Reported measurements

- KAlSi3O8 (sanidine, for Ar): activation energy of diffusion (lab-measured) 52 kcal/mol
- Ti0.5V0.5 (polycrystal, for U, 1173 to 1673 K): activation energy of diffusion (lab-measured) 56 kcal/mol
- Sn (for Ag, along [001], 398 to 505 K): activation energy of diffusion (lab-measured) 12 kcal/mol
- Ag0.991Sb0.009 (tracer diffusion in homogeneous alloy; percentages taken as atomic, for Ag, 842 to 1163 K): activation energy of diffusion (lab-measured) 43 kcal/mol
- Sn (I41/amd, β, for Sn, along c, 451 to 495 K): activation energy of diffusion (lab-measured) 26 kcal/mol
- Pu0.2Zr0.8 (εβ, intrinsic diffusion in a concentration gradient, for Zr, 1023 to 1173 K): activation energy of diffusion (lab-measured) 45 kcal/mol
- ZnS (low-temperature branch, listed at 950 C, for Zn): activation energy of diffusion (lab-measured) 35 kcal/mol
- CaAl2Si7O18(H2O)6 (heulandite, self-diffusion of zeolitic water, for H2O): activation energy of diffusion (lab-measured) 11 kcal/mol
- Al0.506Zn0.494 (for Zn, 598 to 713 K): activation energy of diffusion (lab-measured) 22 kcal/mol
- Al (Fm-3m, fcc, 0.84 at% Zn, for Zn, 688 to 828 K): activation energy of diffusion (lab-measured) 28 kcal/mol
- Ca0.16Zr0.84O1.84 (16 mol% CaO stabilized, for Zr): activation energy of diffusion (lab-measured) 109 kcal/mol
- Cu (for Co, 973 to 1223 K): activation energy of diffusion (lab-measured) 55 kcal/mol
- RbAl11O17 (P63/mmc, beta alumina, for Rb, 473 to 673 K): activation energy of diffusion (lab-measured) 7.2 kcal/mol
- Ta (for C): activation energy of diffusion (lab-measured) 40 kcal/mol
- Pb0.13Tl0.87 (for Pb): activation energy of diffusion (lab-measured) 30 kcal/mol
- Sn (for Zn, along c, 408 to 496 K): activation energy of diffusion (lab-measured) 12 kcal/mol
- Mo (for C, 2053 to 2243 K): activation energy of diffusion (lab-measured) 41 kcal/mol
- Zr (Im-3m, polycrystal, β, first of two Arrhenius terms, for Mo, 1173 to 1908 K): activation energy of diffusion (lab-measured) 35 kcal/mol
- ThN (Fm-3m, polycrystal, rock-salt, chemical diffusion, for N, 2173 to 2673 K): activation energy of diffusion (lab-measured) 99 kcal/mol
- Nb0.1Ni0.9 (polycrystal, for Ni, 1303 to 1503 K): activation energy of diffusion (lab-measured) 67 kcal/mol
- Mo (polycrystal, for C, 1373 to 1473 K): activation energy of diffusion (lab-measured) 34 kcal/mol
- TiN (Fm-3m, polycrystal, rock-salt, chemical diffusion, for N, 1573 to 1873 K): activation energy of diffusion (lab-measured) 73 kcal/mol
- Ti (polycrystal, β, for Sc, 1213 to 1863 K): activation energy of diffusion (lab-measured) 32 kcal/mol
- PbTe (Fm-3m, rock-salt, for Sb, 773 to 1073 K): activation energy of diffusion (lab-measured) 36 kcal/mol